Values from experiment

By experiment, one obtains for LiNbO3 (R3c, polarised along X or Y, along Z) a transverse speed of sound of 3588.5 m/s.
Measurements on SiO2 (quartz, Y-cut, shear mode, along Y axis) yield a transverse speed of sound of 3850 m/s.
By experiment, one obtains for Be (hexagonal, polarised perpendicular to c, along c) a transverse speed of sound of 9380 m/s.
Measurements on Zn yield a transverse speed of sound of 2480 m/s.
By experiment, one obtains for (SnS)1.2(TiS2)2 (polycrystal, VT2 mode, governed by intralayer bonding, textured polycrystal, in the basal plane) a transverse speed of sound of 2352 m/s.
By experiment, one obtains for Cu (polycrystal) a transverse speed of sound of 2250 m/s.